Values from experiment

[lab-measured] RbCrF4 (tetragonal): unit cell = a = 7.438 Å, c = 6.442 Å
[lab-measured] YbSi2 (P6/mmm, AlB2 type): unit cell = a = 3.771 Å, c = 4.098 Å
[lab-measured] Mg3Si2O5(OH)4 (clino-chrysotile): unit cell = a = 5.313 Å, b = 9.12 Å, c = 14.637 Å
[lab-measured] Bi0.21La0.91Sc2.88(BO3)4 (R32, Bi-doped LaSc3(BO3)4, flux grown): unit cell = a = 9.837 Å, c = 7.986 Å
[lab-measured] NaI (300 K): unit cell = a = 6.46 Å
[lab-measured] PbIn6Te10 (rhombohedral): unit cell = c = 18.61 Å
[lab-measured] Ca10(PO4)6Cl2 (monoclinic chlorapatite, P21/b setting, unique axis c, doubled b): unit cell = a = 9.643 Å, b = 19.279 Å, c = 6.766 Å
[lab-measured] MgFe2O4 (Fd-3m, powder, spinel): unit cell = a = 8.397 Å
[lab-measured] Ce0.8Sm0.2O2 (oxygen-deficient, O2-delta): unit cell = a = 5.431 Å
[lab-measured] LuAlO3 (perovskite, orthorhombic): unit cell = a = 5.33 Å, b = 7.294 Å, c = 5.1 Å
[lab-measured] Pr2Pb(SiSe4)2 (trigonal): unit cell = a = 9.326 Å, c = 27.779 Å
[lab-measured] LaTl (Pm-3m, B2): unit cell = a = 3.936 Å
[lab-measured] GeI2 (P-3m1, CdI2 type): unit cell = c = 6.79 Å
[lab-measured] ThNi5 (P6/mmm, CaCu5 type): unit cell = c = 3.99 Å
[lab-measured] Al5Sb3O14(OH)2 (bahianite): unit cell = a = 9.406 Å, b = 11.541 Å, c = 4.41 Å
[lab-measured] BaCo0.4Fe11.6O18.6F0.4 (P63/mmc, magnetoplumbite, along a, 298 K): unit cell = a = 5.886 Å
[lab-measured] PbMn0.5Nb0.5O3 (powder, perovskite, pseudocubic cell, 298 K): unit cell = a = 4.004 Å
[lab-measured] GaS (α, hexagonal): unit cell = a = 3.59 Å, c = 15.44 Å
[lab-measured] Na2BeF4 (α' (orthorhombic)): unit cell = a = 5.22 Å, b = 9.4 Å, c = 6.72 Å
[lab-measured] SrWO4 (I41/a, scheelite): unit cell = a = 5.408 Å, c = 11.932 Å
[lab-measured] Ca2BaFe2TiO8 (orthorhombic vacancy-ordered perovskite): unit cell = a = 5.504 Å, b = 11.385 Å, c = 5.597 Å
[lab-measured] SrMg2 (P63/mmc, MgZn2 type (C14)): unit cell = a = 6.439 Å, c = 10.494 Å
[lab-measured] TiU2 (hexagonal): unit cell = a = 4.838 Å, c = 2.853 Å
[lab-measured] K2NiF4 (I4/mmm, K2NiF4 type, 80 K): unit cell = a = 3.994 Å, c = 13.04 Å